Experimental results

Mg2Si (300 K) | lab-measured | linear thermal expansion coefficient 13.96 10⁻⁶/K
Mg2Sn (200 K) | lab-measured | linear thermal expansion coefficient 14.9 10⁻⁶/K
Mg2Sn (100 K) | lab-measured | linear thermal expansion coefficient 11.9 10⁻⁶/K
Zr (P63/mmc, alpha, hcp, 293 to 373 K) | lab-measured | linear thermal expansion coefficient 5.8 10⁻⁶/K
Cu (annealed) | lab-measured | linear thermal expansion coefficient 17.7 10⁻⁶/K
Y2(MoO4)3 (orthorhombic, along b, 298 to 1073 K) | lab-measured | linear thermal expansion coefficient -6.57 10⁻⁶/K
Sn (100 K) | lab-measured | linear thermal expansion coefficient 15.5 10⁻⁶/K
ZrO2 (ceramic, substantially pure body, 298 to 673 K) | lab-measured | linear thermal expansion coefficient 6.84 10⁻⁶/K
Na3.3Zr2Si2.3P0.7O12 (NaSICON, along a, 298 to 1273 K) | lab-measured | linear thermal expansion coefficient 4.57 10⁻⁶/K
Al2O3 (α, corundum, 273 to 1273 K) | lab-measured | linear thermal expansion coefficient 8 10⁻⁶/K
KMg3(Si3Al)O10F2 (fluor-phlogopite, mean above 400 °C, along a) | lab-measured | linear thermal expansion coefficient 6.2 10⁻⁶/K
ZrC (Fm-3m, B1 (NaCl)) | lab-measured | linear thermal expansion coefficient 7.01 10⁻⁶/K